Table 1. Band gap of some solids
Material	$E_g$ (eV)
K₂EuSiSe₅	2.0
KBr	7.4